Measured properties

PtCl4(H2O)8 (monoclinic) | measured | density 2.43 g/cm³
TiN (ceramic, true specific gravity) | measured | density 5.4 g/cm³
Cu (fcc, oxygen-free copper, 293 K) | measured | density 8.96 g/cm³
Te (rhomb., 293 K) | measured | density 6.24 g/cm³
PbClF (matlockite) | measured | density 7.05 g/cm³
Sb2Te3 (R-3m, tetradymite, solid at the melting point, 895 K) | measured | density 6.29 g/cm³
AlN (ceramic, bulk density) | measured | density 3.26 g/cm³
ZrAl3 | measured | density 4.098 g/cm³
U (β, tetragonal, phase stable 941-1047 K) | measured | density 18.11 g/cm³
Fe (polycrystal, rods) | measured | density 7.83 g/cm³
KHgBr2CN(H2O) (Pmmm) | measured | density 3.94 g/cm³
Te (gray) | measured | density 6.25 g/cm³
B (R-105 (rhombohedral)) | measured | density 2.35 g/cm³
Ca2AlFeO5 (Ima2, X-ray density) | measured | density 3.747 g/cm³
MgSO4 (orthorhombic, observed density) | measured | density 2.93 g/cm³
Be(OH)2 | measured | density 1.909 g/cm³
LuAlO3 (Pnma) | measured | density 8.34 g/cm³
(Na2O)(Al2O3)5.33 (R-3m, β''-Al2O3, 298 K) | measured | density 3.26 g/cm³
Cu5FeS4 (bornite, average for natural mineral samples) | measured | density 5.1 g/cm³
Os (near STP) | measured | density 22.59 g/cm³
B2S3 (P21/c, monoclinic, directly measured density) | measured | density 1.95 g/cm³
CaCl2 (298 K) | measured | density 2.16 g/cm³
MnS (green form) | measured | density 4 g/cm³
CuGaS2 (I-42d, chalcopyrite) | measured | density 4.35 g/cm³